Laboratory data

| formula | heat capacity [J/(mol K)], lab-measured |
|---|---|
| KHSO4 (292 to 324 K) | 139 |